{"formula": "NiFe2O4 (inverse spinel, 298 K)", "source": "experimental", "saturation magnetisation [T]": 0.34}